Measured properties

MgTe (P63mc, wurtzite, 298 K) by measurement -> formation enthalpy -209 kJ/mol
Ni3Si2 (298 K) by measurement -> formation enthalpy -224 kJ/mol
MnCO3 (298 K) by measurement -> formation enthalpy -895 kJ/mol
AgF (Fm-3m, NaCl type, 298 K) by measurement -> formation enthalpy -204 kJ/mol
PtS2 (298 K) by measurement -> formation enthalpy -110 kJ/mol
TbO2 (Fm-3m, fluorite, 298.15 K) by measurement -> formation enthalpy -972 kJ/mol
MnAs (298.15 K) by measurement -> formation enthalpy -57 kJ/mol
Sb2O5 (298 K) by measurement -> formation enthalpy -1010 kJ/mol
Cs2SO4 (orthorhombic, 298 K) by measurement -> formation enthalpy -1440 kJ/mol
Ag2Te (orthorhombic, 298 K) by measurement -> formation enthalpy -36 kJ/mol
FeS2 by measurement -> formation enthalpy -174 kJ/mol
Mo3Si by measurement -> formation enthalpy -113 kJ/mol
Na2O by measurement -> formation enthalpy -416 kJ/mol
PbBr2 (298 K) by measurement -> formation enthalpy -276 kJ/mol
Fe(OH)3 (298.15 K) by measurement -> formation enthalpy -823 kJ/mol
YI3 (298 K) by measurement -> formation enthalpy -599 kJ/mol
Be2SiO4 (298.15 K) by measurement -> formation enthalpy -2150 kJ/mol
CsTaCl6 (298 K) by measurement -> formation enthalpy -1410 kJ/mol
MgS (298.15 K) by measurement -> formation enthalpy -346 kJ/mol
VO (298 K) by measurement -> formation enthalpy -420 kJ/mol
Na2O by measurement -> formation enthalpy -418 kJ/mol
Hg2(N3)2 (298.15 K) by measurement -> formation enthalpy 557 kJ/mol
Co3O4 (cubic, 298 K) by measurement -> formation enthalpy -879 kJ/mol
Ag2S (α, 298 K) by measurement -> formation enthalpy -32 kJ/mol
KAlSi3O8 (K-feldspar, 298 K) by measurement -> formation enthalpy -3970 kJ/mol
MgCl2 (R-3m, C19, 298 K) by measurement -> formation enthalpy -641 kJ/mol
(Ni(NH3)6)Cl2 (298.15 K) by measurement -> formation enthalpy -994 kJ/mol
RbH (cubic, 298 K) by measurement -> formation enthalpy -52 kJ/mol
PdS (tetragonal) by measurement -> formation enthalpy -77 kJ/mol
TiNi3 (298 K) by measurement -> formation enthalpy -139 kJ/mol
Ag2CO3 (298 K) by measurement -> formation enthalpy -505 kJ/mol
Rb2S (cubic, 298 K) by measurement -> formation enthalpy -354 kJ/mol